Task: give the experimental result for PtS (P42/mmc, cooperite (B17), 298 K).
Answer: heat capacity 43.4 J/(mol K)

Task: give the experimental result for TiO (s-A, 298 K).
Answer: heat capacity 39.96 J/(mol K)

Task: give the experimental result for U3O7 (298 K).
Answer: heat capacity 215.5 J/(mol K)

Task: give the experimental result for Li (298 K).
Answer: heat capacity 24.68 J/(mol K)

Task: give the experimental result for Mg (mean over 0-100 C, 273 to 373 K).
Answer: heat capacity 25.4 J/(mol K)

Q: What heat capacity has been measured for BaSO4 (298.15 K)?
A: 102.16 J/(mol K).

Task: give the experimental result for PbF2 (cubic).
Answer: heat capacity 74.28 J/(mol K)

Task: give the experimental result for GaAs (300 K).
Answer: heat capacity 47.8 J/(mol K)

Task: give the experimental result for GaSb.
Answer: heat capacity 47.61 J/(mol K)

Q: What heat capacity has been measured for Ti (α, 300 K)?
A: 25.74 J/(mol K).

Task: give the experimental result for K (273 K).
Answer: heat capacity 28.81 J/(mol K)

Task: give the experimental result for Al23O27N5 (ceramic, ALON, cubic, 300 K).
Answer: heat capacity 869 J/(mol K)